{"formula": "SiC (ceramic, high temperature, printed as at 1260 K)", "source": "lab-measured", "linear thermal expansion coefficient [10⁻⁶/K]": 4.5}
{"formula": "Al2O3 (ceramic, 99.5% alumina, specific gravity 3.89, 298 to 473 K)", "source": "lab-measured", "linear thermal expansion coefficient [10⁻⁶/K]": 7.1}
{"formula": "LiIO3 (hexagonal, along c)", "source": "lab-measured", "linear thermal expansion coefficient [10⁻⁶/K]": 48}
{"formula": "TiC (ceramic, hot isostatically pressed powder)", "source": "lab-measured", "linear thermal expansion coefficient [10⁻⁶/K]": 8}
{"formula": "KI", "source": "lab-measured", "linear thermal expansion coefficient [10⁻⁶/K]": 45}
{"formula": "Mg (hcp, room temperature or 0-100 C mean)", "source": "lab-measured", "linear thermal expansion coefficient [10⁻⁶/K]": 26}
{"formula": "SiO2 (amorphous, vitreous silica, 323 to 573 K)", "source": "lab-measured", "linear thermal expansion coefficient [10⁻⁶/K]": 0.5}
{"formula": "Ba8Cu5Si41 (Pm-3n, type-I clathrate, 100 to 300 K)", "source": "lab-measured", "linear thermal expansion coefficient [10⁻⁶/K]": 8.9}
{"formula": "Mg (hexagonal, along c, 298 K)", "source": "lab-measured", "linear thermal expansion coefficient [10⁻⁶/K]": 28}
{"formula": "ZrC (mean over a temperature range)", "source": "lab-measured", "linear thermal expansion coefficient [10⁻⁶/K]": 6.9}
{"formula": "Fe (273 to 373 K)", "source": "lab-measured", "linear thermal expansion coefficient [10⁻⁶/K]": 12}
{"formula": "CaF2 (fluorite, 318 K)", "source": "lab-measured", "linear thermal expansion coefficient [10⁻⁶/K]": 19}